Measured properties

Na8Al6Si6O24SO4 (nosean) by measurement -> density 2.35 g/cm³
CsBa2I5 (Yb-doped) by measurement -> density 4.9 g/cm³
Cu3ErS3 (P-3, trigonal) by measurement -> density 6.16 g/cm³
Cu2S (high-digenite, cubic (I), 738 K) by measurement -> density 5.633 g/cm³
SiO2 (quartz, silica sand grains) by measurement -> density 2.64 g/cm³
I (293 K) by measurement -> density 4.932 g/cm³
Pb2Cu(PO4)(CrO4)(OH) (P21/c, vauquelinite, measured specific gravity) by measurement -> density 6.02 g/cm³
Ni11As8 (P41212, maucherite (tetragonal), 298 K) by measurement -> density 8.0343 g/cm³
Bi2Ni3Se2 (C2/m, Bi2Ni3S2 type (parkerite), X-ray density) by measurement -> density 9.21 g/cm³
LiAl(SiO3)2 (β-spodumene, 298 K) by measurement -> density 2.379 g/cm³
Mg (printed as specific gravity) by measurement -> density 1.741 g/cm³
C (graphite, crystal specific gravity) by measurement -> density 2.25 g/cm³
Al2O3 (trigonal, 600 K) by measurement -> density 3.9608 g/cm³
Al (commercial purity (1100)) by measurement -> density 2.7 g/cm³
Al3.2Si0.8N2.8O2.2 (8H, calculated from lattice parameters) by measurement -> density 3.407 g/cm³
NaH (298 K) by measurement -> density 1.36 g/cm³